Values from experiment

PbLu3Nb6Cl15O6 (mean, inner Cl ligand, for Nb-Cl) was studied experimentally, and its bond length equals 2.517 Å.

ReOCl4 (within square-pyramidal molecule, for Re-Cl) was studied experimentally, and its bond length equals 2.26 Å.